{"formula": "Ag2SO4 (298 K)", "source": "measured", "standard entropy [J/(mol K)]": 200.9}
{"formula": "FePO4(H2O)2 (strengite, 298 K)", "source": "measured", "standard entropy [J/(mol K)]": 171.3}
{"formula": "Ca3Fe2Si3O12 (andradite, 298 K)", "source": "measured", "standard entropy [J/(mol K)]": 325}
{"formula": "ZnO (298 K)", "source": "measured", "standard entropy [J/(mol K)]": 43.51}
{"formula": "CuSO4 (298 K)", "source": "measured", "standard entropy [J/(mol K)]": 113.3}
{"formula": "FeF2 (P42/mnm, rutile type, 298 K)", "source": "measured", "standard entropy [J/(mol K)]": 86.98}
{"formula": "ZnSO4(H2O)6 (298 K)", "source": "measured", "standard entropy [J/(mol K)]": 363.6}
{"formula": "SrWO4 (tetragonal)", "source": "measured", "standard entropy [J/(mol K)]": 138}